Researchers measured GaN (film, biaxial strain in (0001) plane, films on AlN/SiC) and found that its Poisson's ratio is 0.18. When Ce (Fm-3m, γ (fcc)) is measured, the Poisson's ratio is 0.25. When Cu (Fm-3m, fcc) is measured, the Poisson's ratio is 0.32. When H2O (polycrystal, ice, dynamic, fresh-water ice, 258 K) is measured, the Poisson's ratio is 0.33.